Laboratory data

Hg (solid, isotopically enriched, average atomic mass 199.5) by measurement -> superconducting temperature 4.2 K
Nb6C5 (ordered NbC0.83, annealed) by measurement -> superconducting temperature 8.3 K
Nb3Bi (Pm-3n, A15, high-pressure synthesised) by measurement -> superconducting temperature 3 K
Mo0.305U0.695 (Im-3m, γ, A2) by measurement -> superconducting temperature 2 K